Measured properties

Experiments find that MgAl2O4 (Fd-3m, spinel, synthetic) has a density of 3.63 g/cm³. Experiments find that Cr2(SO4)3(H2O)15 (290 K) has a density of 1.867 g/cm³. Experiments find that Al63.5Cu24.5Fe12 (icosahedral quasicrystal) has a density of 4.5 g/cm³. Experiment gives Cu2S (Aem2, α) a density of 5.8 g/cm³. Experiments find that BaB6 (given as specific gravity) has a density of 4.32 g/cm³. Experiment gives ScB2 (AlB2 type, calculated from lattice constants) a density of 3.67 g/cm³. Experiments find that SmBa2SbO6 (Fm-3m) has a density of 6.901 g/cm³. Experiment gives CsBr (300 K) a density of 4.4322 g/cm³. Experiments find that Ca3Al2O6 has a density of 3.038 g/cm³. Experiments find that RbPdF3 (cubic perovskite) has a density of 5.2 g/cm³. Experiment gives NdSF (P4/nmm, tetragonal PbFCl type, directly measured, not X-ray, 298 K) a density of 6.1 g/cm³. Experiment gives Ce0.12Zr0.88O2 (ceramic, tetragonal, typical value, 12 mol% CeO2 TZP) a density of 6.2 g/cm³.